CdS (in air, with Rh) was studied experimentally, and its Schottky barrier for electrons equals 1 eV.

As measured, ZnO ((000-1) face, O-polar, ideality factor 1.1, with Au) is found to have a Schottky barrier for electrons of 0.7 eV.

Si (n-type, ideality factor 1.00, with W, 300 K) was studied experimentally, and its Schottky barrier for electrons equals 0.68 eV.

Si (amorphous, film, a-Si:H, hydrogenated amorphous silicon (a-Si:H), with Pd) was studied experimentally, and its Schottky barrier for electrons equals 0.98 eV.

GaAs ((110) face, n-type, clean surface, with Sn) was studied experimentally, and its Schottky barrier for electrons equals 0.77 eV.

As measured, Si ((001) face, n-type, epitaxial {001} silicide, laterally homogeneous, image-force lowering not corrected, with CoSi2) is found to have a Schottky barrier for electrons of 0.74 eV.

As measured, Si (n-type, doping below 1e17 cm-3, with Ti) is found to have a Schottky barrier for electrons of 0.5 eV.

GaAs (vacuum-cleaved surface, with Ag, 298 K) was studied experimentally, and its Schottky barrier for electrons equals 0.93 eV.

As measured, Si (n-type Si, polycrystalline metal, (100) and (111) faces, with Ir) is found to have a Schottky barrier for electrons of 0.88 eV.

ZnSe (n-type, with Pt, 300 K) was studied experimentally, and its Schottky barrier for electrons equals 1.4 eV.

As measured, Al0.48In0.52As (n-type, lattice matched to InP, with Au) is found to have a Schottky barrier for electrons of 0.64 eV.

Si (n-type, with Mo) was studied experimentally, and its Schottky barrier for electrons equals 0.57 eV.

As measured, InP (n-type; average where reported values spread, with Au, 300 K) is found to have a Schottky barrier for electrons of 0.52 eV.

ZnO (MSM photodetector contact, with Ag) was studied experimentally, and its Schottky barrier for electrons equals 0.736 eV.

As measured, GaSb (n-type; average where reported values spread, with Al, 300 K) is found to have a Schottky barrier for electrons of 0.6 eV.

As measured, ZnO ((0001) face, Zn-polar, ideality factor 1.0, with Pt) is found to have a Schottky barrier for electrons of 1.09 eV.

As measured, Si (amorphous, film, hydrogenated a-Si:H, undoped; ideality factor 1.2, with Mo) is found to have a Schottky barrier for electrons of 0.77 eV.

As measured, GaAs ((100) face, 1e+17 carriers per cm³, n-type, Te-doped, native oxide layer at interface, with Al) is found to have a Schottky barrier for electrons of 0.59 eV.

As measured, Si (n-type, chemically prepared surface, with Mo, 300 K) is found to have a Schottky barrier for electrons of 0.57 eV.

As measured, ZnO ((0001) face, low-defect crystal, remote oxygen plasma, vacuum unbroken, ideality factor 1.2, with Au) is found to have a Schottky barrier for electrons of 0.81 eV.

Si ((111) face, n-type, (7x7)i reconstructed interface, zero-bias, ideality factor 1.05, with Ag, 298 K) was studied experimentally, and its Schottky barrier for electrons equals 0.69 eV.

As measured, GaAs ((100) face, n-type, chemically etched surface, with W, 300 K) is found to have a Schottky barrier for electrons of 0.65 eV.

As measured, ZnO ((000-1) face, 30 min remote oxygen plasma clean, ideality factor above 5, with Au, 298 K) is found to have a Schottky barrier for electrons of 0.44 eV.

As measured, GaAs (n-type, NH4OH:H2O2:H2O etched (residual oxide 8-10 A), as-deposited contact, with Mn) is found to have a Schottky barrier for electrons of 0.71 eV.